{"formula": "C60 (Pa-3, simple cubic, orientationally ordered, intramolecular bond shared by two hexagons (6/6), for C-C, 5 K)", "source": "lab-measured", "bond length [Å]": 1.4}
{"formula": "KBr (for K-Br)", "source": "lab-measured", "bond length [Å]": 3.3}
{"formula": "YCo6Ge6 (P6/mmm, for Co-Co)", "source": "lab-measured", "bond length [Å]": 2.5}
{"formula": "Li2MnF5 (equatorial F, medium bond, for Mn-F)", "source": "lab-measured", "bond length [Å]": 1.9}
{"formula": "CdO (not zinc blende structure, for Cd-O)", "source": "lab-measured", "bond length [Å]": 2.4}
{"formula": "Hg (solid, for Hg-Hg)", "source": "lab-measured", "bond length [Å]": 3}
{"formula": "Be3Al2Si6O18 (P6/mcc, beryl, mean of AlO6 octahedron, for Al-O)", "source": "lab-measured", "bond length [Å]": 1.9}
{"formula": "CaMgSi2O6 (C2/c, diopside, to O3 site, shorter bridging bond, for Si-O)", "source": "lab-measured", "bond length [Å]": 1.7}